- GaN (wurtzite): elastic constant C44 (experimental) 105 GPa
- Ni2SiO4 (Fd-3m, spinel, 298 K): elastic constant C44 (experimental) 106 GPa
- KF (Fm-3m, rock salt): elastic constant C44 (experimental) 12.8 GPa
- BaF2 (adiabatic, 298 K): elastic constant C44 (experimental) 25.7 GPa
- CaAl2Si2O8 (anorthite, 298 K): elastic constant C44 (experimental) 24 GPa
- Au (Fm-3m, fcc, 600 K): elastic constant C44 (experimental) 38.3 GPa
- Co (hexagonal, 298 K): elastic constant C44 (experimental) 75.3 GPa
- Th (Fm-3m, fcc, adiabatic, 300 K): elastic constant C44 (experimental) 47.8 GPa
- H2O (ice I, value at 0 C of polynomial fit to measured data, 273 K): elastic constant C44 (experimental) 2.819 GPa
- Al (cubic, 298 K): elastic constant C44 (experimental) 28.5 GPa
- Cd0.5Zn0.5Te (zincblende): elastic constant C44 (experimental) 23.8 GPa
- MgSiO3 (R-3, ilmenite structure, 298 K): elastic constant C44 (experimental) 106 GPa
- PbTe (altaite, 298 K): elastic constant C44 (experimental) 13 GPa
- Nb (553 K): elastic constant C44 (experimental) 29.01 GPa
- CdSe (constant electric field, 298 K): elastic constant C44 (experimental) 13.17 GPa
- W (298 K): elastic constant C44 (experimental) 152 GPa
- Ti0.6821Nb0.2460Ta0.0361Zr0.0358 (Im-3m, β (bcc), composition converted from wt%): elastic constant C44 (experimental) 33.2 GPa
- BaO: elastic constant C44 (experimental) 34 GPa
- LiNbO3 (R3c, congruent composition): elastic constant C44 (experimental) 59.5 GPa
- Ar (fcc, 10 K): elastic constant C44 (experimental) 2.25 GPa
- GaAs (cubic, adiabatic, 298 K): elastic constant C44 (experimental) 59 GPa
- CaMg2 (hexagonal, adiabatic, 298 K): elastic constant C44 (experimental) 18.05 GPa
- LiF (cubic, 298 K): elastic constant C44 (experimental) 63.64 GPa
- Ni: elastic constant C44 (experimental) 120 GPa